- YBa2Cu3O6.6 (orthorhombic, approximate, gettered anneal, uniform oxygen deficiency): superconducting temperature (lab-measured) 60 K
- Mo0.5Re0.5: superconducting temperature (lab-measured) 12.5 K
- La1.9Ca0.1CuO4: superconducting temperature (lab-measured) 19.5 K
- Nb3In (Pm-3n, A15): superconducting temperature (lab-measured) 8 K
- BaPb0.7Bi0.3O3 (bulk, solid-state reacted, nominal composition): superconducting temperature (lab-measured) 13 K
- Nb0.85Ir1.15 (tetragonal): superconducting temperature (lab-measured) 4.75 K
- Li2Pd3B0.98Al0.02 (P4332, polycrystal, zero magnetic field): superconducting temperature (lab-measured) 7.3 K
- (Gd0.667Ce0.333)4(La0.334Ba0.333Sr0.333)4Cu6O18.8 (ceramic, 446 phase, tetragonal, magnetic onset, field cooled at 10 Oe): superconducting temperature (lab-measured) 38 K
- Tl0.5Pb0.5Sr2CaCu2O7 (approximate onset, oxygen content 7-delta): superconducting temperature (lab-measured) 80 K
- Nb3Ga (cubic): superconducting temperature (lab-measured) 20.3 K
- Mo0.225Re0.225Ru0.225Rh0.225Ti0.10 (hcp): superconducting temperature (lab-measured) 4.7 K
- AgTe3: superconducting temperature (lab-measured) 2.6 K
- Eu0.5K0.5Fe2As2: superconducting temperature (lab-measured) 33 K
- TlMo3Se3 (approximate value): superconducting temperature (lab-measured) 3 K
- Nd1.85Ce0.15Cu0.99Zn0.01O4 (ceramic, T', oxygen content 4-y): superconducting temperature (lab-measured) 12.5 K
- Ag1.2Mo6Se8 (Mo6PbS8 type): superconducting temperature (lab-measured) 5.9 K
- Sn (tetragonal): superconducting temperature (lab-measured) 3.73 K
- HgBa2CuO4 (film, Hg-1201, zero-resistance Tc, 200-300 nm film on SrTiO3): superconducting temperature (lab-measured) 93 K
- Nb3Al (arc-melted, annealed 10 hours at 1150 C): superconducting temperature (lab-measured) 18.4 K
- La1.85Sr0.15CuO4 (approximate maximum Tc versus Sr content): superconducting temperature (lab-measured) 38 K
- Bi1.74Pb0.38Sr1.88CuO6 (heavily overdoped): superconducting temperature (lab-measured) 0.5 K
- Ta0.05Ti0.95 (hexagonal): superconducting temperature (lab-measured) 2.9 K
- Fe3Lu2Si5 (Sc2Fe3Si5 type): superconducting temperature (lab-measured) 6.1 K
- CeCu2Si2 (I4/mmm, ThCr2Si2 type, approximate): superconducting temperature (lab-measured) 0.6 K